Measured properties

formula, source, unit cell
"RuAs2 (loellingite, 298 K)", measured, a = 5.428 Å
Ti2Co (cubic), measured, a = 11.3 Å
"LaOBr (P4/nmm, PbFCl type)", measured, c = 7.392 Å
CrMg2Al12 (cubic), measured, a = 14.68 Å